- Cu3Ti2 (tetragonal): unit cell (measured) a = 3.13 Å, c = 13.95 Å
- BN (F-43m, film, zincblende, thin film grown from NH3 and BP): unit cell (measured) a = 3.62 Å
- YbAlB4 (α): unit cell (measured) a = 5.922 Å, b = 11.473 Å, c = 3.506 Å
- In2O3 (cubic): unit cell (measured) a = 10.14 Å